Experimental results

By experiment, one obtains for U (Im-3m, γ, for Ni) an activation energy of diffusion of 16 kcal/mol.
By experiment, one obtains for Cu (for Cu, 973 to 1263 K) an activation energy of diffusion of 47 kcal/mol.
Measurements on Ti (polycrystal, β, lower-energy term of two, for Sn, 1223 to 1873 K) yield an activation energy of diffusion of 32 kcal/mol.
By experiment, one obtains for Bi2Se3 (C33, for Cd, 573 to 673 K) an activation energy of diffusion of 21 kcal/mol.